Values from experiment

Measurements on Cs (78 K) yield an elastic constant C11 of 2.5 GPa. Measurements on Na (Im-3m, bcc, adiabatic, 299 K) yield an elastic constant C11 of 7.7 GPa.